Measured properties

PbB4O7 (298 K) | experimental | heat capacity 151.66 J/(mol K)
Hf (298.15 K) | experimental | heat capacity 25.73 J/(mol K)
IrO2 (298 K) | experimental | heat capacity 57.32 J/(mol K)
CaAl2O4 (300 K) | experimental | heat capacity 120.5 J/(mol K)
Au (293 K) | experimental | heat capacity 25.59 J/(mol K)
Cu3Al (mean over 17-100 C, 290 to 373 K) | experimental | heat capacity 97.24 J/(mol K)
Na3AlF6 (α (cryolite), 298.15 K) | experimental | heat capacity 217.4 J/(mol K)
Sc | experimental | heat capacity 23.6 J/(mol K)
V (mean over the range, 273 to 373 K) | experimental | heat capacity 25.4 J/(mol K)
Co (near room temperature) | experimental | heat capacity 24.8 J/(mol K)
Cu (Fm-3m, fcc, 293 K) | experimental | heat capacity 24.5 J/(mol K)
NaBr (298 K) | experimental | heat capacity 52 J/(mol K)